{"formula": "Fe3(PO4)2(H2O)8 (at 589 nm, vivianite, natural mineral, middle principal value)", "source": "experimental", "refractive index": 1.6}
{"formula": "Au (film, at 600 nm, evaporated on glass, annealed or aged)", "source": "experimental", "refractive index": 0.23}
{"formula": "Be2SiO4 (at 589 nm, phenakite, in the basal plane)", "source": "experimental", "refractive index": 1.65}
{"formula": "Al2O3 (R-3c, corundum)", "source": "experimental", "refractive index": 1.75}
{"formula": "AlO(OH) (at 589 nm, diaspore, middle principal value)", "source": "experimental", "refractive index": 1.715}
{"formula": "Hf (at 4762 nm)", "source": "experimental", "refractive index": 3.6}
{"formula": "NaAlSiO4 (at 589 nm, carnegieite, triclinic, least principal value)", "source": "experimental", "refractive index": 1.509}
{"formula": "PrSF (tetragonal, PbFCl type, least principal value)", "source": "experimental", "refractive index": 2.1}
{"formula": "ZnS (film, nominal value for optical coatings)", "source": "experimental", "refractive index": 2.39}
{"formula": "Ca4MgAl4(PO4)6(OH)4(H2O)12 (C2, at 589 nm, montgomeryite, least principal value)", "source": "experimental", "refractive index": 1.572}
{"formula": "Pb (at 630 nm, bulk metal)", "source": "experimental", "refractive index": 1.97}
{"formula": "CdTe (film, at 400 nm, evaporated layer)", "source": "experimental", "refractive index": 3.9}
{"formula": "SiO2 (at 589 nm, β-cristobalite (low-temperature, tetragonal), along c)", "source": "experimental", "refractive index": 1.484}
{"formula": "AgGaS2 (I-42d, at 10000 nm, in the basal plane)", "source": "experimental", "refractive index": 2.3548}
{"formula": "MgO (film, at 550 nm)", "source": "experimental", "refractive index": 1.74}
{"formula": "Ba(ClO3)2(H2O) (at 589 nm, monoclinic, greatest principal value)", "source": "experimental", "refractive index": 1.635}
{"formula": "(Na3PO4(H2O)12)5NaOH (at 589 nm, in the basal plane)", "source": "experimental", "refractive index": 1.447}
{"formula": "NaAlSi2O6 (at 589 nm, jadeite, mean of highest and lowest indices)", "source": "experimental", "refractive index": 1.65}
{"formula": "HgS (at 10000 nm, rhombohedral, in the basal plane, 298 K)", "source": "experimental", "refractive index": 2.6018}
{"formula": "CaBa(CO3)2 (at 589 nm, alstonite, artificial crystal, greatest principal value)", "source": "experimental", "refractive index": 1.68}
{"formula": "Ti (polycrystal, at 729 nm)", "source": "experimental", "refractive index": 2.54}
{"formula": "ZnS (at 532 nm)", "source": "experimental", "refractive index": 2.4}
{"formula": "ZnO (P63mc, at 1550 nm, wurtzite, telecom C-band, along c)", "source": "experimental", "refractive index": 1.94}
{"formula": "Al4(PO4)3(OH)3(H2O)9 (at 589 nm, vantasselite, middle principal value)", "source": "experimental", "refractive index": 1.56}